Mo (polycrystal, within the grain (volume diffusion), for Mo) | measured | activation energy of diffusion 4.9 eV
Cu2O (at oxygen pressure 5e-4 atm, for O, 1085 to 1316 K) | measured | activation energy of diffusion 1.4 eV
LiNbO3 (MgO-doped, effective, proton exchange in benzoic acid, for H, along c) | measured | activation energy of diffusion 1 eV
PbTe (Pb-rich crystal, for Pb, 793 to 1002 K) | measured | activation energy of diffusion 1 eV
Ge (intrinsic, tracer self-diffusion, for Ge, 1039 to 1201 K) | measured | activation energy of diffusion 3 eV
InSb (for Te, 573 to 773 K) | measured | activation energy of diffusion 0.57 eV
Ag (dilute impurity, for Sn) | measured | activation energy of diffusion 1.7 eV
Mg (hexagonal, for Mg) | measured | activation energy of diffusion 1.4 eV
ZnS (for Au, 773 to 1073 K) | measured | activation energy of diffusion 1.2 eV
NiAl (Pm-3m, B2, for Ni) | measured | activation energy of diffusion 3.2 eV
Ag0.56Au0.44 (for Au) | measured | activation energy of diffusion 2 eV
Si (intrinsic Si, singly positive vacancy component, for Si) | measured | activation energy of diffusion 5.1 eV
Nb (for Zr) | measured | activation energy of diffusion 3.8 eV
Co (for C) | measured | activation energy of diffusion 1.5 eV
Ni (low concentration, for Al) | measured | activation energy of diffusion 2.8 eV
Si (intrinsic, tracer self-diffusion, for Si, 1128 to 1448 K) | measured | activation energy of diffusion 4.7 eV
Si (interstitial diffusion, fit to combined high- and low-temperature data, for Fe, 293 to 1473 K) | measured | activation energy of diffusion 0.68 eV
PbO (red, for Pb) | measured | activation energy of diffusion 0.58 eV
CdTe (saturated Cd pressure, for In, 773 to 1123 K) | measured | activation energy of diffusion 2.2 eV
ZnFe2O4 (ceramic, for Zn, 1173 to 1623 K) | measured | activation energy of diffusion 3.7 eV
KCl (ion implanted, for Kr, 523 to 773 K) | measured | activation energy of diffusion 2.1 eV
PbS (n-type, 1e18 cm-3 excess Pb, for S, 773 to 1023 K) | measured | activation energy of diffusion 1.2 eV